Measured properties

BaF2 (film, at 1500 nm, indicative, varies with preparation) | experimental | refractive index 1.5
MgF2 (film) | experimental | refractive index 1.4
KH2PO4 (at 694 nm, in the basal plane, 298 K) | experimental | refractive index 1.5
CuAl6(PO4)4(OH)8(H2O)4 (P-1, at 589 nm, turquoise, middle principal value) | experimental | refractive index 1.6